Experimental results

Q: What isomer shift has been measured for Au (against Pt metal source, for Au)?
A: -1.2 mm/s.

Task: give the experimental result for CuFeS2 (chalcopyrite, centre shift vs Fe, tetrahedral Fe3+, for Fe, 298 K).
Answer: isomer shift 0.25 mm/s

Task: give the experimental result for SnBrF (against alpha-Sn, for Sn, 80 K).
Answer: isomer shift 1.5 mm/s

Task: give the experimental result for Fe(ClO4)2(H2O)6 (relative to alpha-Fe, for Fe).
Answer: isomer shift 1.4 mm/s

Q: What isomer shift has been measured for Fe0.35V2O5 (C2/m, powder, θ, relative to metallic iron, second of two doublets, for Fe, 293 K)?
A: 0.24 mm/s.

Q: What isomer shift has been measured for FeN0.098 (austenite (fcc), vs α-Fe at RT; Fe with 1 N neighbour; random-structure fit, for Fe)?
A: 0.15 mm/s.

Q: What isomer shift has been measured for Y2Fe14B (16k1 site, vs 57Co in Pd source, for Fe, 298 K)?
A: -0.25 mm/s.